Laboratory data

Task: give the experimental result for CuGaSnSe4 (298 K).
Answer: optical gap 1.42 eV

Task: give the experimental result for ZnO (film, doped with 3 at.% Al (nominal), annealed at 400 C, UV absorption spectra).
Answer: optical gap 3.11 eV

Task: give the experimental result for Ge40Se60 (amorphous, film, evaporated, annealed at 300 C, Tauc plot).
Answer: optical gap 1.7 eV

Task: give the experimental result for Ge0.1Si0.9O2 (amorphous, approximate value, VAD-prepared 10GeO2:90SiO2 glass).
Answer: optical gap 7.1 eV

Task: give the experimental result for NiO (film, NiOx film, r.f. sputtered at 100 °C, as-deposited, Tauc plot).
Answer: optical gap 3.91 eV

Task: give the experimental result for MoBi2(Se0.5Te0.5)5 (film, rhombohedral, as deposited, nanocrystalline, direct allowed plot, optical absorption Tauc plot).
Answer: optical gap 1.57 eV

Task: give the experimental result for Cu2O (direct forbidden, exponent 2/3 plot, optical absorption Tauc plot, 298 K).
Answer: optical gap 1.96 eV

Task: give the experimental result for LiBiO3 (diffuse reflectance).
Answer: optical gap 1.63 eV

Task: give the experimental result for Cu2FeSnS4 (I-42m, film, stannite, sol-gel with lactic acid, sulfurized, UV-Vis Tauc plot).
Answer: optical gap 1.37 eV

Task: give the experimental result for In2O3 (film, cubic, direct, spray-pyrolysed, 0.02 mol/l In in solution, Tauc plot).
Answer: optical gap 3.21 eV

Q: What optical gap has been measured for ZnO (P63mc, wurtzite, bulk)?
A: 3.37 eV.

Q: What optical gap has been measured for ZnTe (film, electrodeposited, approximate)?
A: 2.15 eV.

Task: give the experimental result for Ge0.07GaN (film, 5e+17 carriers per cm³, wurtzite, direct, n-type, nominal composition, sputtered at 120 W, polycrystalline, UV-Vis Tauc plot).
Answer: optical gap 3.05 eV

Q: What optical gap has been measured for CdO?
A: 2.5 eV.

Task: give the experimental result for Ca5Mg4(VO4)6 (powder, doped with 0.5% Ta on V site, UV-vis diffuse reflectance).
Answer: optical gap 2.62 eV

Task: give the experimental result for C (Fd-3m, diamond, absorption edge at 225 nm).
Answer: optical gap 5.5 eV